Q: What Pockels coefficient has been measured for LiNbO3 (trigonal, r33, congruent)?
A: 36.7 pm/V.

Task: give the experimental result for LiNbO3 (R3c, at 633 nm, lithium niobate type, effective rc = r33-(no/ne)^3 r13, unclamped).
Answer: Pockels coefficient 19 pm/V